compound, source, Young's modulus [GPa]
Cu (polycrystal), measured, 121.6
Al66Mn11Ti23, measured, 168
"Al2O3 (ceramic, fully dense)", measured, 406
"Ta (Im-3m, bcc, 298 K)", measured, 186.16